Values from experiment

## HgBa2CuO4 (P4/mmm, nominal oxygen content)
Experimental results
superconducting temperature: 94 K

## Hg0.7Cr0.3Sr2Ca4Cu5O12.00 (polycrystal, 1245, onset, nominal starting composition, high-pressure synthesised)
Experimental results
superconducting temperature: 45 K

## EuBa2Cu3O7 (average of several reports)
Experimental results
superconducting temperature: 91.1 K

## UPd2Al3 (highest reported)
Experimental results
superconducting temperature: 2 K

## Al (bulk)
Experimental results
superconducting temperature: 1.19 K

## Tl2Ba2CaCu2O8 (polycrystal, Tl-2212)
Experimental results
superconducting temperature: 107 K

## Ba0.58K0.42BiO3 (Pm-3m, cubic perovskite, average composition by ICP; crystal has domains of differing x)
Experimental results
superconducting temperature: 25 K

## LaFePO
Experimental results
superconducting temperature: 5 K

## Ba0.6K0.4BiO3
Experimental results
superconducting temperature: 31 K

## Mo6Se7Br (Chevrel)
Experimental results
superconducting temperature: 7.1 K

## V (Im-3m, bcc)
Experimental results
superconducting temperature: 5.43 K

## Cr0.6Ru0.4 (P63/mmc, A3, solid solution)
Experimental results
superconducting temperature: 1.9 K

## YOs2
Experimental results
superconducting temperature: 4.7 K

## Y2Ba4Cu7O15 (Y247)
Experimental results
superconducting temperature: 88 K

## URu2Si2 (I4/mmm, body-centred tetragonal, approximate)
Experimental results
superconducting temperature: 1.2 K

## U0.85Mo0.15 (γ-U, bcc A2, splat-cooled, zero field)
Experimental results
superconducting temperature: 2.11 K

## YBa2Cu3O6.9
Experimental results
superconducting temperature: 83 K

## Sn (white)
Experimental results
superconducting temperature: 3.722 K

## Tl0.5Pb0.5Sr2CuO5 (P4/mmm, highest Tc, O5+-delta)
Experimental results
superconducting temperature: 60 K

## Ba0.6K0.4BiO3 (perovskite, oxygen content nominal)
Experimental results
superconducting temperature: 29.5 K

## HgBa2CuO4.5 (nominal composition)
Experimental results
superconducting temperature: 94 K

## Dy3Ba5Cu8O18 (Pmm2, maximum Tc)
Experimental results
superconducting temperature: 81 K

## MoPd (hexagonal)
Experimental results
superconducting temperature: 3.52 K

## Zr0.57Rh0.43 (amorphous, as-prepared, not annealed)
Experimental results
superconducting temperature: 2.18 K